As measured, HfO2 (film, cubic, approximate, Si/TaN-capped and rapid thermal annealed, from EOT versus thickness) is found to have a static permittivity of 50. Ba5Ta4O15 (ceramic, microwave frequency) was studied experimentally, and its static permittivity equals 30. BaZr0.25Ti0.75O3 (film, perovskite, zero bias field, epitaxial PLD film on (100) LaAlO3) was studied experimentally, and its static permittivity equals 413. As measured, Pb(Zr0.52Ti0.48)O3 (film, perovskite, approximate value, 1.1 um film on soda lime glass) is found to have a static permittivity of 1000. S (at 100 Hz to 1 kHz, along b, 298 K) was studied experimentally, and its static permittivity equals 4. Ba10Ta7.52Ti0.6O30 (ceramic, microwave frequency) was studied experimentally, and its static permittivity equals 34. Ba0.75Sr0.25Nb2O6 (P4bm, 298 K) was studied experimentally, and its static permittivity equals 118. BaY0.5Ta0.5O3 (ceramic, microwave frequency) was studied experimentally, and its static permittivity equals 33.